Laboratory data

[measured] NiSeO3(H2O)2 (P21/c, at 589 nm, ahlfeldite, greatest principal value): refractive index = 1.786
[measured] Al2SiO5 (at 589 nm, andalusite, mean of highest and lowest indices): refractive index = 1.64
[measured] Mn(OH)2 (at 589 nm, in the basal plane): refractive index = 1.723
[measured] Rb4Ce(SO4)4(H2O)2 (at 589 nm, greatest principal value): refractive index = 1.591
[measured] NiSO4(H2O)7 (at 589 nm, morenosite, middle principal value): refractive index = 1.489
[measured] ZnSiAs2 (at 700 nm, along c, 300 K): refractive index = 3.6201
[measured] Na2ZrSi4O11 (at 589 nm, vlasovite, least principal value): refractive index = 1.606
[measured] ZnFe4(SO4)6(OH)2(H2O)18 (P-1, at 589 nm, zincocopiapite, least principal value): refractive index = 1.534
[measured] KMgCl3(H2O)6 (Pnna, at 589 nm, carnallite, least principal value): refractive index = 1.467
[measured] K (at 10150 nm, bulk, measured behind KBr): refractive index = 4.77
[measured] SiO2 (amorphous, film, at 1064 nm, ion beam sputtered, Spector coater): refractive index = 1.474
[measured] Al2O3 (at 589.3 nm, corundum, average over directions): refractive index = 1.765
[measured] Mg2Si3O8(H2O)2 (at 589 nm, sepiolite, least principal value): refractive index = 1.506
[measured] BPO4 (at 589 nm, quartz type, along c): refractive index = 1.648
[measured] Cu2Cl(OH)3 (Pnma, at 589 nm, atacamite, least principal value): refractive index = 1.831
[measured] ZnO (film, at 632.8 nm, CVD epitaxial film on sapphire): refractive index = 1.98
[measured] ZrSiO4 (at 589 nm, zircon, lower of the two principal indices): refractive index = 1.92
[measured] InP: refractive index = 3
[measured] CaZrAl9O15(BO3) (at 589 nm, painite, along c): refractive index = 1.787
[measured] MnTiO3 (R-3, at 671 nm, pyrophanite, in the basal plane): refractive index = 2.441
[measured] Eu2O3 (at 589 nm, C-type): refractive index = 1.983
[measured] Mg3(PO4)2(H2O)8 (P21/c, at 589 nm, bobierrite, least principal value): refractive index = 1.51
[measured] (HAl)0.5(UO2)2(AsO4)2(H2O)10 (at 589 nm, arsenuranospathite III, least principal value): refractive index = 1.564
[measured] FeSO4OH (at 589 nm, middle principal value): refractive index = 1.804
[measured] MgF2 (at 3000 nm, in the basal plane): refractive index = 1.3618
[measured] NH4Al(SO4)2(H2O)12 (at 589 nm, cubic, H4_13 type): refractive index = 1.4594
[measured] CaNd2(UO2)(CO3)4(OH)2(H2O)6 (at 589 nm, shabaite-(Nd), least principal value): refractive index = 1.534
[measured] MnSO4(H2O) (C2/c, at 589 nm, szmikite, greatest principal value): refractive index = 1.632
[measured] CuSO4 (at 589 nm, chalcocyanite, middle principal value): refractive index = 1.733
[measured] Pt(NH3)2(NO2)Br (isomer with NH3 trans to NH3, middle principal value): refractive index = 1.822
[measured] TiO2 (Pbca, at 607 nm, brookite, middle principal value, 298 K): refractive index = 2.5739
[measured] Nd(BrO3)3(H2O)9 (at 589 nm, greatest principal value): refractive index = 1.599